FeOOH (akaganeite (β), for Fe, 77 K) | measured | hyperfine field 47.4 T